Reported measurements

BaZn(SeO3)2 (monoclinic) | lab-measured | optical gap 3.8 eV
NiO (film, cubic, sol-gel film annealed at 700 C, optical absorption, 298 K) | lab-measured | optical gap 3.47 eV
ZnO (P63mc, film, wurtzite, sol-gel polycrystalline film, annealed at 300 C, optical transmittance) | lab-measured | optical gap 3.29 eV
NH4H2PO4 (approximate one-photon absorption edge) | lab-measured | optical gap 6.8 eV
NiO (film, direct, nanocrystalline, annealed at 400 C, Tauc plot, 298 K) | lab-measured | optical gap 3.86 eV
NaTaO3 (powder, from absorption threshold at 313 nm, UV-vis diffuse reflectance) | lab-measured | optical gap 4.0 eV
YTaO4 (luminescence excitation spectrum) | lab-measured | optical gap 5.0 eV
ZnS (powder, direct, Tauc extrapolation, commercial bulk powder, 33 nm crystallites, diffuse reflectance UV-Vis) | lab-measured | optical gap 3.6 eV
As2Te3 (amorphous, from (αħω)^1/2 extrapolation, 298 K) | lab-measured | optical gap 0.83 eV
As2Se3 (amorphous, photon energy where absorption coefficient is 100 cm-1, 298 K) | lab-measured | optical gap 1.62 eV
Cs3Sb (film, fit of absorption to (hv-Eg)^1/2, probably upper limit of gap, optical absorption) | lab-measured | optical gap 1.7 eV
CuSbS2 (surface oxidised to antimony oxide, optical measurements) | lab-measured | optical gap 1.5 eV